[experimental] Ni2SiO4 (spinel, decomposes to NiO + stishovite): transition pressure = 190 kbar
[experimental] CsMnCl3 (CsMnCl3-II, hexagonal, to cubic CsMnCl3-III; pressure rises with temperature): transition pressure = 27 kbar
[experimental] AlSb (F-43m, zincblende, to B1 (rock salt), on increasing pressure, 298 K): transition pressure = 83 kbar
[experimental] Cs (6s-5d electronic transition): transition pressure = 42 kbar
[experimental] NiSO4 (V, to NiSO4 VI, read from phase diagram, 943 K): transition pressure = 108 kbar
[experimental] SmS (Fm-3m, NaCl type, to metallic NaCl-type phase, isostructural electronic transition, 298 K): transition pressure = 6.5 kbar
[experimental] Fe (Im-3m, bcc, to hcp (epsilon), approximate, 298 K): transition pressure = 130 kbar
[experimental] KNO3 (II, to phase III, 327 K): transition pressure = 2.4 kbar
[experimental] InSb (F-43m, (100) face, zincblende, to metallic high-pressure form, on loading under non-hydrostatic uniaxial stress normal to the face (vertical stress component)): transition pressure = 22 kbar
[experimental] TeO2 (P41212, tetragonal, to orthorhombic (D2^2), continuous, approximate): transition pressure = 9 kbar
[experimental] HgCl2 (IV, to phase II, postulated space group Th6 (Pa3)): transition pressure = 19.3 kbar
[experimental] Bi (rhombohedral, first listed transition, to unspecified high-pressure form, 298 K): transition pressure = 26 kbar